Reported measurements

## CaMnMn2Fe2(PO4)4(OH)2(H2O)8 (jahnsite-(CaMnMn))
Measured results
unit cell: a = 14.887 Å, b = 7.152 Å, c = 9.966 Å

## LiH (Fm-3m, rock-salt)
Measured results
unit cell: a = 4.075 Å

## Hg2GeSe4 (low-temperature tetragonal)
Measured results
unit cell: a = 5.678 Å, c = 11.25 Å

## HfB12 (cubic)
Measured results
unit cell: a = 7.377 Å

## Ba3YRu2O9 (P63/mmc, 6H perovskite)
Measured results
unit cell: a = 5.882 Å, c = 14.501 Å

## Al65Cu20Fe10Mn5 (one-dimensional quasicrystal, periodic direction, variant 3)
Measured results
unit cell: a = 29.9 Å, c = 12 Å

## GaN (wurtzite, 298 K)
Measured results
unit cell: a = 3.189 Å, c = 5.185 Å

## CrHo2S4 (orthorhombic, cell with halved c)
Measured results
unit cell: a = 12.51 Å, b = 12.51 Å, c = 3.76 Å

## Ba5Fe5O14 (10H, orthorhombic cell)
Measured results
unit cell: a = 5.761 Å, b = 9.979 Å, c = 24.374 Å

## BaTb2S4 (CaFe2O4 type)
Measured results
unit cell: a = 12.16 Å, b = 14.55 Å, c = 4.06 Å

## Cs4P4O12(H2O)4 (P41)
Measured results
unit cell: a = 9.466 Å, c = 21.933 Å

## ReCl5
Measured results
unit cell: a = 9.24 Å, b = 11.54 Å, c = 12.03 Å

## Cu0.52Al0.48 (η2, orthorhombic)
Measured results
unit cell: a = 6.894 Å, b = 4.088 Å, c = 9.89 Å

## YbFeMgO4 (R-3m, (1,1)-type)
Measured results
unit cell: a = 3.425 Å

## Nb3B4 (orthorhombic)
Measured results
unit cell: a = 3.305 Å, b = 14.08 Å, c = 3.137 Å

## NaAl3(PO4)2(OH)4 (brazilianite)
Measured results
unit cell: a = 11.233 Å, b = 10.142 Å, c = 7.097 Å

## YH3 (P-3c1, HoH3 type)
Measured results
unit cell: a = 6.359 Å, c = 6.607 Å

## FeSe0.5Te0.5 (P4/nmm, polycrystal, tetragonal P4/nmm, 16 K)
Measured results
unit cell: a = 3.791 Å, c = 5.939 Å

## Mg2Al3 (R3m, β')
Measured results
unit cell: a = 19.968 Å, c = 48.911 Å

## CdLa2S4 (I-43d, Th3P4 type)
Measured results
unit cell: a = 8.72 Å

## F (Pm-3n, β (γO type), below -219.67 °C)
Measured results
unit cell: a = 6.67 Å

## Tl6Ba4O13 (orthorhombic)
Measured results
unit cell: a = 5.748 Å, b = 7.164 Å, c = 9.572 Å

## Fe2F5 (tetragonal)
Measured results
unit cell: a = 8.05 Å, c = 9.56 Å

## Ca5Cd5F2(PO4)6 (apatite)
Measured results
unit cell: c = 6.71 Å

## Li4HgSn2Se7 (monoclinic, 153 K)
Measured results
unit cell: a = 18.286 Å, b = 7.197 Å, c = 10.809 Å

## Ni49.4Mn26.2Ga20.7Cu3.7 (polycrystal, 7M martensite, as-spun fibre, 298 K)
Measured results
unit cell: a = 4.25 Å, b = 5.52 Å, c = 42.22 Å

## Y4Th5S16 (monoclinic, B-centred cell)
Measured results
unit cell: a = 16.16 Å, b = 10.46 Å, c = 13.51 Å

## VO (fcc lattice)
Measured results
unit cell: a = 4.1 Å

## ZrO2 (P42/nmc, powder, tetragonal)
Measured results
unit cell: a = 3.607 Å, c = 5.176 Å

## Ag2BaGeS4 (tetragonal)
Measured results
unit cell: a = 6.82 Å

## Mo5Si3 (pure, not carbon-stabilised)
Measured results
unit cell: a = 9.62 Å, c = 4.9 Å

## AlCu2Mn (Fm-3m, L2_1 Heusler)
Measured results
unit cell: a = 5.937 Å